formula	refractive index (measured)
Ca10(PO4)6(OH)2 (hydroxylapatite, along c)	1.6
Ba2NaNb5O15 (at 632.8 nm, orthorhombic, greatest principal value, 303 K)	2.3
CsI (infrared window material, rounded)	1.7
KMg3AlSi3O10F2 (at 589 nm, synthetic end-member fluor-phlogopite, middle principal value)	1.5
Cu2(AsO4)(OH) (at 589 nm, olivenite, natural, Tintic, greatest principal value)	1.9
Cd (at 488 nm, along c)	0.52
K3HfF7 (cubic)	1.4
MgSO4(H2O)7 (at 226 nm, greatest principal value, 293 K)	1.5
LiB3O5 (Pna21, at 1064 nm, least principal value, 298 K)	1.6
CaMgSi2O6 (diopside, single value for birefringent gem)	1.7
Na3Mg(PO4)(CO3) (P21/m, at 589 nm, bradleyite, least principal value)	1.5
BN (F-43m, zinc blende, infrared, 300 K)	2.1
Hg2OCl (C2/m, at 671 nm, terlinguaite, greatest principal value)	2.7
K2ZrF6 (monoclinic, least principal value)	1.5
ZnF2(Pb5(CrO4)3SiO4)2 (P1, at 589 nm, hemihedrite, greatest principal value, 298 K)	2.6
CaZn2(PO4)2(H2O)2 (Pmma, at 589 nm, scholzite, greatest principal value)	1.6
KAl3Si3O10(OH)2 (at 589 nm, muscovite, average for natural mineral, middle principal value)	1.6
KAl3Si3O10(OH)2 (at 589 nm, muscovite, coarsely lamellar natural muscovite, greatest principal value)	1.6
LiNbO3 (at 589 nm, rhombohedral, in the basal plane, 298 K)	2.3
MgAl22O34 (P63/mmc, at 589 nm, β-alumina, along c)	1.6
CaF2 (at 228.8 nm)	1.5
FeAsO4(H2O)2 (at 589 nm, middle principal value)	1.8
AlO(OH) (at 589.6 nm, boehmite)	1.6
TiO2 (P42/mnm, at 1529.6 nm, rutile, along c)	2.7
Ca1.944Al2.092Fe0.981Mn0.009Si2.969O12(OH) (at 589 nm, epidote, natural, middle principal value)	1.8
MgO (at 5000 nm)	1.6
KBr (at 10600 nm)	1.5
NaH2PO4(H2O)1 (at 535 nm, greatest principal value)	1.5
K2Co(SO4)2(H2O)6 (at 589 nm, monoclinic, least principal value)	1.5
GaAs (polycrystal, at 2070 nm, Se- or Te-doped, n~1e18 cm-3, 87 K)	3.3
NH4H2PO4 (greatest principal value)	1.5
CsI (extrapolated to infinite wavelength, coordination number 8)	1.7